The band gap is 0 eV for In2Mo15Se19 and 0.48 eV for tetraindium tritelluride (In4Te3).